Laboratory data

Task: give the experimental result for MnAl (τ, tetragonally distorted CsCl type).
Answer: unit cell a = 2.77 Å, c = 3.54 Å

Task: give the experimental result for Na2ZnCl4 (powder, chrysoberyl type).
Answer: unit cell a = 13.695 Å, b = 8.053 Å, c = 6.402 Å

Q: What unit cell has been measured for GaMg2 (GaMg2 type)?
A: a = 7.794 Å, c = 6.893 Å.

Task: give the experimental result for MoN (Fm-3m, film, B1, approximate, from (200) spacing, ion beam deposited).
Answer: unit cell a = 4.25 Å

Q: What unit cell has been measured for Mn4Nd6Si6O24(OH)2 (apatite, hydrothermally synthesized)?
A: a = 9.5 Å, c = 6.9 Å.

Task: give the experimental result for Zr(SO4)2(H2O) (γ).
Answer: unit cell a = 7.89 Å, b = 5.21 Å, c = 8.96 Å

Task: give the experimental result for ThSe2 (PbCl2 type).
Answer: unit cell a = 9.064 Å, b = 7.61 Å, c = 4.42 Å

Q: What unit cell has been measured for B12C2Al (rhombohedral, hexagonal axes)?
A: a = 5.63 Å, c = 12.29 Å.

Task: give the experimental result for PbCO3 (cerussite).
Answer: unit cell a = 5.18 Å, b = 8.5 Å, c = 6.14 Å

Q: What unit cell has been measured for LaNi4Co (P6/mmm, CaCu5 type)?
A: a = 5.037 Å, c = 3.983 Å.

Q: What unit cell has been measured for NiAl3 (orthorhombic)?
A: a = 6.6 Å, b = 7.35 Å, c = 4.8 Å.

Task: give the experimental result for Fe2O3 (R-3c, powder, hematite, natural soil magnetic extract, contains Al impurity).
Answer: unit cell a = 4.99 Å, c = 13.66 Å

Task: give the experimental result for AgBr (fcc).
Answer: unit cell a = 5.774 Å

Task: give the experimental result for K(NpO2)B10O14(OH)4.
Answer: unit cell a = 9.933 Å, b = 8.198 Å, c = 21.041 Å

Q: What unit cell has been measured for Ga2Sn2S5 (orthorhombic, setting with b > c > a)?
A: a = 6.233 Å, b = 12.44 Å, c = 10.88 Å.

Q: What unit cell has been measured for Fe3B (orthorhombic, Fe3C type)?
A: a = 4.45 Å, b = 5.437 Å, c = 6.657 Å.

Q: What unit cell has been measured for Ca1.82Sr0.18CuO3?
A: a = 3.278 Å, b = 3.787 Å, c = 12.277 Å.

Q: What unit cell has been measured for BaFe18O27 (W-type hexaferrite)?
A: a = 5.88 Å, c = 32.84 Å.

Q: What unit cell has been measured for Y2NiB9.4 (298 K)?
A: a = 5.551 Å, b = 11.093 Å, c = 4.145 Å.

Q: What unit cell has been measured for Pb(Co0.33Nb0.67)O3 (perovskite)?
A: a = 4.04 Å.

Task: give the experimental result for NbH0.11 (Im-3m, α, bcc).
Answer: unit cell a = 3.307 Å

Q: What unit cell has been measured for SiO2 (low quartz (trigonal, β-quartz in source))?
A: a = 4.91 Å, c = 5.4 Å.

Q: What unit cell has been measured for Ti3InC (Pm-3m, perovskite)?
A: a = 4.199 Å.

Task: give the experimental result for Mn1.643Mg0.035Fe1.277Si0.018Al0.014Ti0.009O4 (P42/nnm, iwakiite).
Answer: unit cell a = 8.519 Å, c = 8.54 Å

Q: What unit cell has been measured for Sr1.95Li0.05SiO4 (α'-Sr2SiO4, nominal composition)?
A: a = 7.066 Å, b = 5.662 Å, c = 9.733 Å.

Task: give the experimental result for Mn2Sn (P63/mmc, B8).
Answer: unit cell a = 4.39 Å, c = 5.46 Å

Task: give the experimental result for Pb4Sb6S13 (robinsonite, monoclinic).
Answer: unit cell b = 3.98 Å

Task: give the experimental result for CaS5(CaS2O3)(Ca(OH)2)6(H2O)20 (bazhenovite).
Answer: unit cell a = 8.45 Å, b = 17.47 Å, c = 8.24 Å

Q: What unit cell has been measured for TlNbWO6 (powder, pyrochlore-related, pseudocubic cell, not cubic at 25 C, 298 K)?
A: a = 10.36 Å.

Task: give the experimental result for LiCe9(SiO4)6O2 (P63/m, powder, apatite).
Answer: unit cell a = 9.623 Å, c = 7.091 Å

Q: What unit cell has been measured for GeBi4Te7 (P-3m1, GeSb4Te7 type, trigonal)?
A: a = 4.352 Å.

Task: give the experimental result for Cs2Hg2USe5 (monoclinic, 153 K).
Answer: unit cell a = 10.276 Å, b = 4.299 Å, c = 15.432 Å